compound, source, density [g/cm³]
"Sn (A5, 293 K)", experimental, 7.28
"Zr(OH)4 (amorphous, relative density)", experimental, 3.25
"Sn (white, 298 K)", experimental, 7.3
Ag2HgI4 (tetragonal), experimental, 6.02
"Na12Ca3Fe2(Si6O18)2 (Pnnm, imandrite, calculated from X-ray cell)", experimental, 2.92
"Mg2Al4Si5O18 (Cccm, cordierite, from X-ray cell volume)", experimental, 2.499
"Fe3O4 (Fd-3m, magnetite, natural crystal)", experimental, 5.194
"KB6 (Pm-3m, CaB6 type, cubic)", experimental, 2.29
(CdSO4)3(H2O)8 (given as specific gravity), experimental, 3.09
"PbCu(SO4)(OH)2 (linarite, from specific gravity)", experimental, 5.35
CaB6, experimental, 2.46
SnO, experimental, 6.3
"Ag0.93Cu1.07S (II, hexagonal, 373 K)", experimental, 6.316
"MgAl2O4 (Fd-3m, spinel, synthetic, about 1.2 wt% chromium oxide)", experimental, 3.548
"Na2SO4 (Fddd, thenardite)", experimental, 2.698
"SiO2 (β-quartz, high-temperature phase)", experimental, 2.53
"SiO2 (amorphous, bulk, not fibre)", experimental, 2.19
Tl4SnSe3 (calculated from X-ray cell), experimental, 8.43
Mn, experimental, 7.32
"Tl (hcp, 298 K)", experimental, 11.85
NdCl3(H2O)6, experimental, 2.331
CaCl2(H2O)1 (298 K), experimental, 2.24
Sb (α), experimental, 6.68
La0.6Pb0.4MnO3, experimental, 7.532
CrPO4(H2O)2 (295.65 K), experimental, 2.42
"ScMnO3 (P63cm, hexagonal, LuMnO3 type)", experimental, 4.48
"BN (P63mc, wurtzite, 300 K)", experimental, 3.48
AlO(OH) (boehmite), experimental, 3.1
"CaB2Si2O8 (Pnma, danburite, 298 K)", experimental, 2.992
"La0.8Pb0.2Fe0.5Ti0.5O3 (powder, orthorhombic perovskite, X-ray density)", experimental, 6.91
FePO4(H2O)2 (metastrengite (phosphosiderite)), experimental, 2.76
Na6K2Fe7(SO4)12O2(H2O)18 (metavoltine), experimental, 2.5